Band-gap energy
- I: 1.3 eV
- TeI (α): 1.32 eV
- ZrI2: 0.1 eV
- Bi4O5I2: 2.18 eV